According to lab measurements, AlN (hexagonal, 298 to 673 K) has a linear thermal expansion coefficient of 4.3 10⁻⁶/K. According to lab measurements, C (graphite, average coefficient, in the basal plane) has a linear thermal expansion coefficient of 1 10⁻⁶/K. In the laboratory, Be (grade I-70A) shows a linear thermal expansion coefficient of 11.3 10⁻⁶/K. According to lab measurements, Mn3Cu0.6Si0.15Ge0.25N (antiperovskite, 90 to 190 K) has a linear thermal expansion coefficient of -16 10⁻⁶/K. According to lab measurements, Pt0.798Ir0.202 (20 wt% Ir, 273 to 1873 K) has a linear thermal expansion coefficient of 10.5 10⁻⁶/K. According to lab measurements, Ni (polycrystal, >99% pure, annealed, 298 K) has a linear thermal expansion coefficient of 13.3 10⁻⁶/K. According to lab measurements, La0.6Sr0.4CoO3 (perovskite) has a linear thermal expansion coefficient of 20.5 10⁻⁶/K. According to lab measurements, Ta (300 K) has a linear thermal expansion coefficient of 6.61 10⁻⁶/K. According to lab measurements, Nb (Im-3m, bcc, 273 to 373 K) has a linear thermal expansion coefficient of 7.2 10⁻⁶/K. In the laboratory, Pt0.552Rh0.448 (273 to 983 K) shows a linear thermal expansion coefficient of 10.8 10⁻⁶/K. In the laboratory, Si3N4 (ceramic, hot pressed) shows a linear thermal expansion coefficient of 2.9 10⁻⁶/K. In the laboratory, Al0.5Ga0.5PO4 (F-43m, powder, high-cristobalite, above the low-high cristobalite transition) shows a linear thermal expansion coefficient of 5.52 10⁻⁶/K. According to lab measurements, CsLa2Ti2NbO10 (Dion-Jacobson, slightly oxygen deficient) has a linear thermal expansion coefficient of 11.9 10⁻⁶/K. According to lab measurements, Mo2C (orthorhombic) has a linear thermal expansion coefficient of 8 10⁻⁶/K. In the laboratory, Si3N4 (amorphous, film, low-pressure CVD film) shows a linear thermal expansion coefficient of 1.6 10⁻⁶/K. In the laboratory, PbWO4 (along a, 293 to 1073 K) shows a linear thermal expansion coefficient of 10 10⁻⁶/K.